The band gap of Hg₃Te₂UCl₆ is approximately 2.6 eV.

What is the band gap of UO₂? It is 2.1 eV.

For UB₂, the band gap is zero.

UCu₂Sn has a band gap of 0 eV. It is a metal.

What is the band gap of UAuCu₄? It has none, as it is a metal.

UB₁₂ is a metallic conductor, and has no band gap.